Measured properties

According to lab measurements, Mo (from data between half the Debye temperature and the Debye temperature, calorimetric) has a Debye temperature of 380 K. According to lab measurements, Zr0.25Nb0.75 (bcc) has a Debye temperature of 246 K. According to lab measurements, Si (from low-temperature heat capacity, calorimetric) has a Debye temperature of 645 K. In the laboratory, Au (elastic) shows a Debye temperature of 162.4 K. According to lab measurements, Al (fitted to heat capacity near half the Dulong-Petit value, calorimetric) has a Debye temperature of 394 K. In the laboratory, MgSiO3 (R-3, ilmenite, from room-temperature mean sound velocity, elastic) shows a Debye temperature of 943 K. According to lab measurements, La (fit at T near theta/2, calorimetric) has a Debye temperature of 130 K. According to lab measurements, Hg (solid, calorimetric) has a Debye temperature of 95 K. According to lab measurements, AgCl has a Debye temperature of 146 K. According to lab measurements, Tl (fit to heat capacity over a wide temperature range, pre-1926 data, calorimetric) has a Debye temperature of 96 K. In the laboratory, Fe (fit over the temperature range, calorimetric, 32 to 95 K) shows a Debye temperature of 453 K. In the laboratory, Re (limit T to 0 K, calorimetric) shows a Debye temperature of 416 K.